Laboratory data

SiO2 (amorphous, film, deposited film) | measured | breakdown field 10 MV/cm
Al2O3 (ceramic, 99% alumina) | measured | breakdown field 0.12 MV/cm
NaBiSrLaKBaTi6O18 (ceramic, high-entropy relaxor ceramic, energy-storage test) | measured | breakdown field 0.65 MV/cm
KAl2(AlSi3O10)(OH)2 (muscovite, 0.015 mm thick mica sheet) | measured | breakdown field 1.5 MV/cm
Al2O3 (ceramic, 99.5% pure) | measured | breakdown field 0.25 MV/cm
BeO (ceramic, average RMS at 60 Hz, 99.5% pure) | measured | breakdown field 0.1 MV/cm
Si3N4 (298 K) | measured | breakdown field 0.1 MV/cm
RbI (static (DC) field) | measured | breakdown field 0.49 MV/cm
SiO2 (amorphous, film, approximate, nominal field between metal lines in meander-fork structures, 373 K) | measured | breakdown field 6 MV/cm
SiO2 (amorphous, approximate) | measured | breakdown field 0.3 MV/cm
SrBi2Ta2O9 (film, approximate, typical ferroelectric film about 25 nm thick) | measured | breakdown field 2 MV/cm
C (diamond) | measured | breakdown field 7 MV/cm
KBr (optical-frequency field, bulk, uncertain up to 50%) | measured | breakdown field 5.3 MV/cm
PbNb2O6 (film, self-healing breakdown) | measured | breakdown field 1.5 MV/cm
Al2O3 (amorphous, film, ALD film from Al(CH3)3 and H2O) | measured | breakdown field 8 MV/cm
NaI (along [100], 300 K) | measured | breakdown field 0.8 MV/cm
SiO2 (amorphous, fused quartz) | measured | breakdown field 5 MV/cm
Al2O3 (film, printed from nitrate solution, UV-treated, annealed at 250 C, stoichiometry not verified) | measured | breakdown field 5.1 MV/cm
BeO (298 K) | measured | breakdown field 0.13 MV/cm
C (diamond) | measured | breakdown field 5 MV/cm
AlN (ceramic, AC) | measured | breakdown field 0.14 MV/cm
BaTiO3 (ceramic) | measured | breakdown field 0.02 MV/cm
HfO2 | measured | breakdown field 3.5 MV/cm
MgF2 (film, evaporated) | measured | breakdown field 2 MV/cm
Ta2O5 (amorphous, film, film described as porous) | measured | breakdown field 6 MV/cm
Si3N4 (amorphous, film, high-temperature CVD at 900 C) | measured | breakdown field 10 MV/cm
KF (static (DC) field) | measured | breakdown field 1.8 MV/cm
Si | measured | breakdown field 0.5 MV/cm
SiC (P63mc, 4H, approximate) | measured | breakdown field 4 MV/cm
BaTiO3 | measured | breakdown field 0.12 MV/cm
BeO (ceramic, 99.6% purity) | measured | breakdown field 0.1 MV/cm
Al2O3 (film) | measured | breakdown field 8 MV/cm